Measured properties

As measured, Ni2GeO4 (Fd-3m, spinel) is found to have a unit cell of a = 8.221 Å.
Cs3Ir(NO2)6 (J2_1 or related structure) was studied experimentally, and its unit cell equals a = 11.17 Å.
Hg2Cl2 (I4/mmm, powder, 303 K) was studied experimentally, and its unit cell equals a = 4.485 Å, c = 10.955 Å.
Na (P63/mmc, α (hcp), phase stable below -233 C) was studied experimentally, and its unit cell equals a = 3.767 Å, c = 6.154 Å.
As measured, Sb4S5Cl2 (orthorhombic) is found to have a unit cell of a = 10.5 Å, b = 11.1 Å, c = 9.4 Å.
Pb4Cu(SO4)2(OH)6 (chenite) was studied experimentally, and its unit cell equals a = 5.791 Å, b = 7.94 Å, c = 7.976 Å.
As measured, Ca(H2PO4)2(H2O)1 (triclinic) is found to have a unit cell of a = 6.25 Å, b = 11.892 Å.
As measured, Cu8SiSe6 (orthorhombic) is found to have a unit cell of a = 7.284 Å.
SmRh2 (Fd-3m, MgCu2 type, Sm-rich) was studied experimentally, and its unit cell equals a = 7.54 Å.
CaBa(CO3)2 (alstonite, orthorhombic aragonite-like subcell, superstructure ignored) was studied experimentally, and its unit cell equals a = 5 Å, b = 8.78 Å, c = 6.12 Å.
YBa1.8La0.2Cu2.8Ni0.2O7.11 (powder, orthorhombic) was studied experimentally, and its unit cell equals a = 3.819 Å, b = 3.891 Å, c = 11.678 Å.
Ho0.6Gd0.4Al2 was studied experimentally, and its unit cell equals a = 7.85 Å.
As measured, CsCl (Pm-3m, CsCl type) is found to have a unit cell of a = 4.118 Å.
AlNd3N (Pm-3m, cubic antiperovskite) was studied experimentally, and its unit cell equals a = 4.91 Å.
As measured, Tl2Ca2Ba2Cu3O10 (pseudotetragonal subcell, oxygen content 10+delta) is found to have a unit cell of a = 3.82 Å.
As measured, Ba3Co2Fe24O41 is found to have a unit cell of c = 52.3 Å.
Ca2Mg(AsO4)2(H2O)2 (talmessite) was studied experimentally, and its unit cell equals a = 5.89 Å, b = 7.69 Å, c = 5.56 Å.
Tb(Co0.84Mo0.16)12 (I4/mmm, ThMn12 type) was studied experimentally, and its unit cell equals a = 8.415 Å, c = 4.711 Å.
Er3Ge1.333S7 (hexagonal) was studied experimentally, and its unit cell equals a = 9.593 Å, c = 5.849 Å.
ThO2 (cubic) was studied experimentally, and its unit cell equals a = 5.595 Å.
As measured, Fe2O3 (P41212, maghemite (γ, defect spinel), tetragonal) is found to have a unit cell of a = 8.347 Å, c = 25.01 Å.
As measured, GdAs (298 K) is found to have a unit cell of a = 5.862 Å.
As measured, Zn3O(SO4)2 (formed by heating natural sphalerite in air, 948 K) is found to have a unit cell of a = 7.912 Å, b = 6.79 Å, c = 7.92 Å.
As measured, Np (powder, α, orthorhombic, Pmcn setting, 298 K) is found to have a unit cell of b = 4.888 Å.